Values from experiment

As measured, Pt0.798Ir0.202 (293 K) is found to have a resistivity of 30 μΩ cm.

Cr0.98Pd0.02 (electrical conductivity, 873 K) was studied experimentally, and its resistivity equals 52.77 μΩ cm.

Ta (400 K) was studied experimentally, and its resistivity equals 17.2 μΩ cm.

Sr (80 K) was studied experimentally, and its resistivity equals 3.64 μΩ cm.

Al0.9889Mg0.0111 (300 K) was studied experimentally, and its resistivity equals 3.26 μΩ cm.

Fe (commercial purity) was studied experimentally, and its resistivity equals 9 μΩ cm.

As measured, Pu (α, 373 K) is found to have a resistivity of 141.6 μΩ cm.

As measured, Be (ideal, residual resistivity subtracted, 150 K) is found to have a resistivity of 0.436 μΩ cm.

As measured, K3C60 (film, conductivity maximum during K doping in UHV, x = 3.00, 347 K) is found to have a resistivity of 2220 μΩ cm.

TiC (Fm-3m, B1 (NaCl)) was studied experimentally, and its resistivity equals 61 μΩ cm.

As measured, Ti (ideal part, residual resistivity subtracted, 273 K) is found to have a resistivity of 39 μΩ cm.

Sn (473 K) was studied experimentally, and its resistivity equals 20.3 μΩ cm.

As measured, Ag (printed as electrical conductivity, 293 K) is found to have a resistivity of 1.49 μΩ cm.

VB (293 K) was studied experimentally, and its resistivity equals 35 μΩ cm.

As (polycrystal, rhombohedral) was studied experimentally, and its resistivity equals 33.3 μΩ cm.

As measured, Er (along a, 298 K) is found to have a resistivity of 94.5 μΩ cm.